Laboratory data

[measured] BaF2 (at 6250 nm): refractive index = 1.44
[measured] AlSO4(OH)(H2O)5 (at 589 nm, jurbanite, greatest principal value): refractive index = 1.483
[measured] Ca5CO3(SiO4)2 (at 589 nm, β, spurrite, greatest principal value): refractive index = 1.679
[measured] GaPO4 (at 589 nm, quartz type): refractive index = 1.603